formula, source, magnetic order
"LaFeO3 (Pnma, with weak ferromagnetic moment)", measured, antiferromagnetic
"Mn2Sn (P63/mmc, Ni2In type)", measured, ferrimagnetic
"UP0.67Se0.33 (polycrystal, type IA)", measured, antiferromagnetic
"CeRhSi3 (I4mm, BaNiSn3 type, incommensurate longitudinal spin-density wave)", measured, antiferromagnetic
"UPTe (I4/mmm, UGeTe type)", measured, ferromagnetic
CoMnO3, measured, ferrimagnetic
"ErGa (Cmcm, CrB type)", measured, ferromagnetic
"La2CuO4 (Cmce, Bmab (LTO), nearly stoichiometric phase in phase-separated oxygen-doped crystal)", measured, antiferromagnetic